Laboratory data

ZnS (P63mc, wurtzite, 298 K) | measured | elastic constant C44 29 GPa
CsBr (80 K) | measured | elastic constant C44 9.6 GPa
ReO3 (Pm-3m, ReO3 type, 303 K) | measured | elastic constant C44 68 GPa
SiO2 (β-quartz, 853 K) | measured | elastic constant C44 36 GPa
Ag (fcc, 298 K) | measured | elastic constant C44 44 GPa
GaAs (F-43m, zincblende, 298 K) | measured | elastic constant C44 60 GPa
Cu | measured | elastic constant C44 82 GPa